Experimental results

formula	defect level above the valence band (experimental) [eV]
Si (acceptor, for Pt)	0.42
GaN (P63mc, wurtzite, acceptor, Ga site, for Cd)	0.55
Ge (triple acceptor, (-/2-) level, substitutional, for Cu)	0.33
GaN (P63mc, wurtzite, N site, for Si)	0.22
Ge (double acceptor, second ionization level, for Cr)	0.12
GaN (Zn on Ga site, blue luminescence band (2.88 eV), for Zn)	0.4
Si (band of levels, deformed p-type, for 60° dislocation)	0.34
GaAs (acceptor, As site, for Ge)	0.038
Si (single donor, interstitial Mo, average of several groups' results, for Mo)	0.28
Si (donor, for Fe-B pair)	0.1
Si (for Cu)	0.41
SiC (P63mc, 6H, acceptor, one of inequivalent lattice sites, for Al)	0.25
Si (+/++ transition, emission activation energy, for vacancy)	0.14
Ge (double acceptor, first ionisation level, for Ni)	0.22
GaN (P63mc, wurtzite, second, deeper level, Ga site, for Mg)	0.29
GaP (isoelectronic trap, for Bi)	0.038
SiC (P63mc, film, 6H, deep boron-related center, for boron-related D-center)	0.58
SiC (6H, acceptor, for Al)	0.27
Si (for CrB pair)	0.28
Si (donor, substitutional, for Pd)	0.33
Ge (acceptor, approximate value, for Ga)	0.01
AlN (P63mc, wurtzite, acceptor, for Mg)	0.51
Si (double acceptor, first level (0/-), for Zn)	0.31
Si (acceptor, attributed to an electronically active Pt complex, for Pt)	0.42
GaAs (acceptor, substitutional Cu on Ga site, approximate, low temperature, for Cu)	0.15
Si (monovacancy, 0/+ transition, for vacancy)	0.05
Si (acceptor, for Ag, 300 K)	0.34
Si (donor, for interstitial carbon-interstitial oxygen pair)	0.34
Si (hole trap, quenched, for Au)	0.35
AlN (film, acceptor, for Zn, 10 K)	0.74
Si (acceptor (0/-), substitutional, for In)	0.2
Cu2O (Pn-3m, cuprite, acceptor, approximate, for Cu vacancy)	0.3